Reported measurements

Experiment gives Al2O3 (ceramic) a Vickers hardness of 1560 kgf/mm².
Experiment gives Bi0.92Pb0.04Ag0.02Se0.86S0.14 (nevskite, average of natural mineral grains) a Vickers hardness of 90 kgf/mm².
Experiment gives BeO (ceramic, 99.5% BeO) a Vickers hardness of 1200 kgf/mm².
Experiments find that Fe40Mn20Cr20Ni20 (alloy substrate beneath chromized layer) has a Vickers hardness of 150 kgf/mm².
Experiments find that Cu2S (chalcocite, natural mineral, 100 g load) has a Vickers hardness of 84 kgf/mm².
Experiment gives NbB a Vickers hardness of 2195 kgf/mm².
Experiments find that Fe75Si10B15 (amorphous, melt-spun wire) has a Vickers hardness of 1030 kgf/mm².
Experiment gives FeS2 (Pa-3, pyrite, mean of range 1027-1836, natural mineral) a Vickers hardness of 1377 kgf/mm².
Experiment gives Au (fcc, annealed) a Vickers hardness of 25 kgf/mm².
Experiment gives HfC a Vickers hardness of 2600 kgf/mm².
Experiments find that KAl3Si3O10(OH)2 (muscovite 2M1) has a Vickers hardness of 85 kgf/mm².
Experiment gives TaSi2 (P6222, CrSi2 type, 100 g load) a Vickers hardness of 1560 kgf/mm².
Experiments find that BeAlSiO4(OH) (euclase, 100 g load) has a Vickers hardness of 1310 kgf/mm².
Experiments find that CaSO4(H2O)2 (gypsum) has a Vickers hardness of 70 kgf/mm².
Experiment gives Sc (P63/mmc, (10-10) face, hcp) a Vickers hardness of 39 kgf/mm².
Experiments find that MnO2 (pyrolusite, natural mineral, 100 g load, average parallel to fibres) has a Vickers hardness of 252 kgf/mm².
Experiment gives Mo0.921Ta0.079 (411 K) a Vickers hardness of 214 kgf/mm².
Experiments find that Pu3Al (P4/mmm, partially ordered SrPb3 type) has a Vickers hardness of 125 kgf/mm².
Experiment gives ZrC (face-centred cubic, microhardness) a Vickers hardness of 2600 kgf/mm².
Experiments find that Tb (P63/mmc, (10-10) face, alpha, hcp) has a Vickers hardness of 30 kgf/mm².
Experiment gives Ba8Zn7Si39 (Pm-3n, clathrate-I) a Vickers hardness of 706 kgf/mm².
Experiments find that Al (99.5% pure, annealed) has a Vickers hardness of 20 kgf/mm².
Experiment gives TiFe0.81Cr0.13Ni0.06 (body-centred cubic, layer in diffusion bond) a Vickers hardness of 740 kgf/mm².
Experiments find that FeTiO3 (R-3, ilmenite, natural mineral, mean of range) has a Vickers hardness of 629 kgf/mm².